| composition | hole mass [m_e], measured |
|---|---|
| SiC (3C, high-field, 45 K) | 0.45 |
| GaN (density-of-states) | 0.6 |
| GaSb (averaged value) | 0.5 |
| PbS (valence band edge, single ellipsoid, units of m0, transverse) | 0.075 |